{"formula": "ReF6 (I)", "source": "experimental", "heat of fusion [kJ/mol]": 4.602}